The accepted value for the forbidden gap of K3Ta3B2O12 is around 4.0 eV. With a forbidden gap of about 8.3 eV, Ca2P2O7 is an insulator. With a forbidden gap of around 3.25 eV, Bi12GeO20 is a wide-gap material. CeScO3 is characterized by a forbidden gap of 2.91 eV.